{"formula": "KAlSiO4 (α)", "source": "lab-measured", "melting point [°C]": 1755}
{"formula": "Zn3P2 (β, congruent, under own vapour pressure)", "source": "lab-measured", "melting point [°C]": 1193}
{"formula": "Al2TiO5", "source": "lab-measured", "melting point [°C]": 1894}
{"formula": "GeO2 (rutile)", "source": "lab-measured", "melting point [°C]": 1086}
{"formula": "TaBr5", "source": "lab-measured", "melting point [°C]": 256}
{"formula": "Li2WO4 (trigonal)", "source": "lab-measured", "melting point [°C]": 740}
{"formula": "Ti2P", "source": "lab-measured", "melting point [°C]": 1950}
{"formula": "Pb (triple point temperature)", "source": "lab-measured", "melting point [°C]": 327}
{"formula": "SiO2 (β2-tridymite, metastable above 1470 C)", "source": "lab-measured", "melting point [°C]": 1670}
{"formula": "Sb2S3 (artificial)", "source": "lab-measured", "melting point [°C]": 549}
{"formula": "AlPO4", "source": "lab-measured", "melting point [°C]": 1850}
{"formula": "FeCr2O4 (chromite)", "source": "lab-measured", "melting point [°C]": 2180}
{"formula": "Ni3S2 (β, freezing temperature of melt)", "source": "lab-measured", "melting point [°C]": 787}
{"formula": "TlBiTe2 (R-3m, rhombohedral)", "source": "lab-measured", "melting point [°C]": 535}
{"formula": "FeCl2", "source": "lab-measured", "melting point [°C]": 674}
{"formula": "ZrO2 (approximate)", "source": "lab-measured", "melting point [°C]": 2680}
{"formula": "ZrGe (incongruent, peritectic)", "source": "lab-measured", "melting point [°C]": 2240}
{"formula": "SrSO4", "source": "lab-measured", "melting point [°C]": 1606}
{"formula": "GeTe (off-stoichiometric compound, 50.61 at% Te)", "source": "lab-measured", "melting point [°C]": 724}
{"formula": "U6Co (incongruent, peritectic)", "source": "lab-measured", "melting point [°C]": 830}
{"formula": "K2BaCl4", "source": "lab-measured", "melting point [°C]": 662}
{"formula": "VCl2 (P-3m1, CdI2 type)", "source": "lab-measured", "melting point [°C]": 1350}
{"formula": "Co(ClO3)2(H2O)6", "source": "lab-measured", "melting point [°C]": 50}
{"formula": "TaC (Fm-3m, B1 (NaCl), MC_x)", "source": "lab-measured", "melting point [°C]": 3950}